{"formula": "RbCl", "source": "measured", "cohesive energy [kcal/mol]": 151.6}
{"formula": "Kr (Fm-3m, fcc, 0 K)", "source": "measured", "cohesive energy [kcal/mol]": 2.666}
{"formula": "Ge (enthalpy of atomization at 298.15 K, 298 K)", "source": "measured", "cohesive energy [kcal/mol]": 90.2}
{"formula": "Tl (P63/mmc, A3, heat of sublimation at 298 K, 298 K)", "source": "measured", "cohesive energy [kcal/mol]": 43.25}
{"formula": "ZnS (four-coordinate structure)", "source": "measured", "cohesive energy [kcal/mol]": 147}
{"formula": "KF (experimental atomization energy per formula unit)", "source": "measured", "cohesive energy [kcal/mol]": 175.8}
{"formula": "U (sublimation enthalpy at 298 K, 298 K)", "source": "measured", "cohesive energy [kcal/mol]": 117.2}
{"formula": "Cd (heat of sublimation to atoms at 25 C, 298 K)", "source": "measured", "cohesive energy [kcal/mol]": 26.8}
{"formula": "La (sublimation enthalpy at 298 K, 298 K)", "source": "measured", "cohesive energy [kcal/mol]": 100}
{"formula": "Co (enthalpy of atomisation at 298 K, 298 K)", "source": "measured", "cohesive energy [kcal/mol]": 101.7}
{"formula": "SbF3 (298 K)", "source": "measured", "cohesive energy [kcal/mol]": 352}
{"formula": "Er (enthalpy of atomization at 298 K, 298 K)", "source": "measured", "cohesive energy [kcal/mol]": 75.8}
{"formula": "Cd (P63/mmc, hcp, sublimation enthalpy at 298 K, 298 K)", "source": "measured", "cohesive energy [kcal/mol]": 26.75}
{"formula": "Li (heat of sublimation, 298 K)", "source": "measured", "cohesive energy [kcal/mol]": 38.3}
{"formula": "Sb (rhombohedral, atomization enthalpy at 298 K, 298 K)", "source": "measured", "cohesive energy [kcal/mol]": 63}
{"formula": "NaI (298 K)", "source": "measured", "cohesive energy [kcal/mol]": 120.8}